Values from experiment

composition	diffusion prefactor D0 (experimental) [cm²/s]
Li (polycrystal, for Na, 325 to 449 K)	0.41
SiO2 (amorphous, 18O tracer, network oxygen, for O, 1423 to 1703 K)	4.4e-11
Cd (hcp, for Cd, in the basal plane, 420 to 587 K)	0.18
Fe (α, paramagnetic, for Fe, 1082 to 1178 K)	1.9
Zr (α, for Zr, 937 to 1099 K)	0.9
Ni0.9924Nb0.0076 (for Ni, 1303 to 1503 K)	0.12
GaAs (undoped, excess As pressure, with Q = 3.3 eV, for Sn)	3.2
Fe (Im-3m, α, for H, 473 to 1053 K)	0.0014
GaP (from B face, for Au)	20
ZnS (sulphur pressure 0.5 atm, for S, 1013 to 1373 K)	8e-05
U (Im-3m, polycrystal, γ, for U, 1073 to 1343 K)	0.0023
Zr0.48Nb0.52C0.9 (for C, 2500 to 3100 K)	2.3
Al (for Al)	0.047
ThO2 (for Pa, 2073 to 2273 K)	2.91e-05
NaCl (for Cu)	0.5
Nb (for O, 323 to 2273 K)	0.015
Fe (polycrystal, γ, for Pt, 1233 to 1533 K)	2.7
Si (neutral-vacancy component only, for As)	0.066
U0.904Nb0.096 (for U, 1073 to 1313 K)	0.00017
InAs (Zn concentration 4.5e19 per cm3, for Zn)	0.0042
Cu0.506Pt0.494 (for Pt, 1307 to 1560 K)	0.066
Si (for S, 1273 to 1473 K)	0.0059
Ta (for N, 463 to 623 K)	0.0056
InAs (for Zn)	0.003